| compound | cohesive energy [kJ/mol], measured |
|---|---|
| Ca (standard enthalpy of atomization at 298 K, 298 K) | 178 |
| Ga (enthalpy of formation of gaseous atoms at 298 K, 298 K) | 273 |
| Te (standard enthalpy of atomisation) | 196.7 |
| K (Im-3m, bcc, enthalpy of formation of monatomic gas) | 90 |
| Co (atomisation enthalpy at 25 C, 298 K) | 428.4 |
| Co (enthalpy of atomization at 25 C, 298 K) | 439 |
| Na (standard enthalpy of atomization) | 109 |
| Ca(OH)2 (enthalpy of atomisation at 298 K, 298.15 K) | 2097.9 |
| Na (from thermochemical data, at 0 K, 0 K) | 108.8 |
| Ce (atomisation enthalpy at 298.15 K, 298 K) | 423 |
| Mn (sublimation enthalpy at 25 C, 298 K) | 281 |
| Au (atomisation enthalpy at 298 K, from standard state, 298 K) | 368.2 |